Laboratory data

compound	Young's modulus (experimental) [GPa]
Gd (hexagonal)	54.8